| Compound | $E_g$ (eV) |
|---|---|
| pentamolybdenum trisilicide (Mo5Si3) | 0 |
| Na2Ba6Si46 | 0 |